Measured properties

Experiments find that Nd1.5Gd0.5Fe16CoN2.9 (R-3m, Th2Zn17 type, at 300 K, extrapolated to infinite field from M(1/H^2), 300 K) has a saturation moment per atom of 1.636 μB.